Experimental results

In the laboratory, Cu (from T^3 term at 1-5 K, calorimetric) shows a Debye temperature of 343.8 K.

According to lab measurements, La (β, low temperature limit) has a Debye temperature of 142 K.

In the laboratory, C (Fd-3m, diamond, calorimetric, 0 K) shows a Debye temperature of 2240 K.

In the laboratory, Si (from specific heat at this temperature, calorimetric, 600 K) shows a Debye temperature of 654 K.